Reported measurements

Experiment gives Cs a Grüneisen parameter of 1.5.